Values from experiment

Measurements on Cu(ClO4)2(H2O)6 yield a melting point of 355 K.

By experiment, one obtains for Eu (Im-3m, β, bcc) a melting point of 1100 K.

By experiment, one obtains for CeK2(PO3)5 (incongruent) a melting point of 1010 K.

Measurements on SiO2 (quartz, metastable melting of quartz) yield a melting point of 1820 K.